[lab-measured] Ni (fcc, first term of two-exponential fit, for Ni): activation energy of diffusion = 278 kJ/mol
[lab-measured] Zr (β, low-energy term of two-exponential fit, for Hf, 1190 to 1943 K): activation energy of diffusion = 108 kJ/mol
[lab-measured] Ce (δ, for Co, 1003 to 1048 K): activation energy of diffusion = 33.5 kJ/mol
[lab-measured] Sn (for In, along c, 453 to 494 K): activation energy of diffusion = 107.2 kJ/mol